Laboratory data

| composition | unit cell, experimental |
|---|---|
| CdIn2Se4 (tetragonal, cell with c = 1163 pm) | a = 5.815 Å |
| YBa2Cu3O7 (polycrystal, orthorhombic Y-123) | a = 3.824 Å, b = 3.886 Å, c = 11.681 Å |
| Ba5(PO4)3Cl (alforsite (apatite)) | a = 10.25 Å, c = 7.64 Å |
| ThZn2 (hexagonal) | a = 4.497 Å, c = 3.718 Å |
| HoZn (Pm-3m, CsCl type, 298 K) | a = 3.548 Å |
| SiO2 (SSZ-24 (AFI zeolite), all-silica, calcined (template removed)) | a = 13.67 Å |
| Zr2N0.86 (α'', anti-CaCl2 type) | a = 5.632 Å, b = 5.252 Å, c = 3.256 Å |
| Ca0.871Mg0.129CO3 (R-3c, calcite) | a = 4.938 Å |
| Y2O3 (hexagonal, high-temperature phase) | c = 6.08 Å |
| YOF (cubic) | a = 5.363 Å |
| Li5ReO6 (P3112) | a = 5.034 Å, c = 14.141 Å |
| NiS (R3m, millerite, 298 K) | a = 9.616 Å, c = 3.152 Å |
| NdFe4Sb12 (Im-3, filled skutterudite) | a = 9.13 Å |
| Mo0.72Pt0.28 (P63/mmc, hcp, Mo-rich limit of phase) | a = 2.8 Å |
| BeCo (Pm-3m, CsCl type) | a = 2.606 Å |
| RbVF4 (α, tetragonal, 298 K) | a = 7.58 Å |
| Co1.32Mo6S8 | a = 9.55 Å |
| TiO2 (tetragonal) | a = 4.594 Å, c = 2.955 Å |
| Li2FeSiO4 (P2_1) | a = 8.229 Å, b = 5.02 Å, c = 8.234 Å |
| KInS2 (R-3m, α-NaFeO2 type, normal conditions, quenched high-pressure phase) | a = 3.875 Å, c = 21.794 Å |
| BaNa0.5Os0.5O3 (perovskite, pseudocubic subcell, cube root of volume per formula unit) | a = 4.14 Å |
| Rb2PdCl4 (P4/mmm, tetragonal) | a = 7.27 Å |
| YNi3 (R-3m, powder, PuNi3 type) | a = 4.973 Å, c = 24.42 Å |
| Ba4Ge2PbS8Br2 (orthorhombic) | a = 12.008 Å, b = 9.174 Å, c = 8.804 Å |